Q: What superconducting temperature has been measured for YBa2Cu2.8Fe0.2O7.02 (polycrystal)?
A: 45 K.

Q: What superconducting temperature has been measured for PdH?
A: 9 K.

Q: What superconducting temperature has been measured for UPt3 (upper of two listed transitions)?
A: 0.52 K.

Q: What superconducting temperature has been measured for YBa2Cu3O7 (film, nominal O7-x, x not stated; 0.5 um film on buffered metal tape)?
A: 90 K.

Task: give the experimental result for Ga (γ).
Answer: superconducting temperature 7.5 K

Q: What superconducting temperature has been measured for YRh4B4?
A: 10.28 K.

Q: What superconducting temperature has been measured for Mo (film, ion-beam sputtered with Ar)?
A: 6.4 K.

Q: What superconducting temperature has been measured for Tb0.1Y0.9Ni2B2C?
A: 13.4 K.

Task: give the experimental result for YBa2Cu3O7 (polycrystal, oxygen slightly deficient).
Answer: superconducting temperature 90 K

Task: give the experimental result for Tl2Ba2CaCu2O8 (I4/mmm, approximate).
Answer: superconducting temperature 110 K

Task: give the experimental result for Bi2Pb0.3Sr2Ca2Cu2.8Co0.2O10.0965 (ceramic, Bi-2223, orthorhombic, nominal composition, sample 42% Bi-2223 with Bi-2212, zero resistance not reached).
Answer: superconducting temperature 101 K

Q: What superconducting temperature has been measured for Ta9Mo31W5Re35Ru20 (tetragonal)?
A: 5.7 K.

Q: What superconducting temperature has been measured for Tl2Ba2CaCu2O8 (ceramic, 2212, zero resistance)?
A: 105 K.

Q: What superconducting temperature has been measured for HgBa2Ca2Cu3O8 (P4/mmm, Hg-1223)?
A: 133 K.

Q: What superconducting temperature has been measured for Bi2.15Sr1.85CuO6 (oxygen annealed)?
A: 6.5 K.

Task: give the experimental result for SrTiO3 (optimally doped by reduction, approximate).
Answer: superconducting temperature 0.5 K

Task: give the experimental result for Hg0.8Mo0.2Ba2Ca2Cu3O8.4 (1223, as synthesised, midpoint, nominal composition).
Answer: superconducting temperature 124 K

Task: give the experimental result for Bi2Sr2Ca2Cu3O10 (approximate value).
Answer: superconducting temperature 115 K

Task: give the experimental result for Tl2Mo6Se6 (gamma-batch samples, approximate).
Answer: superconducting temperature 6.5 K

Q: What superconducting temperature has been measured for Ba0.5K0.5Fe2As2?
A: 36 K.

Q: What superconducting temperature has been measured for Nd1.84Ce0.16CuO4 (maximum Tc, optimal doping)?
A: 25 K.

Task: give the experimental result for FeSe (P4/nmm, β, PbO type, slight Fe excess).
Answer: superconducting temperature 8 K

Q: What superconducting temperature has been measured for TlBa2Ca4Cu5O13 (P4/mmm, highest Tc)?
A: 117 K.

Task: give the experimental result for YBa2Cu3O7 (film, 150 Å film).
Answer: superconducting temperature 85 K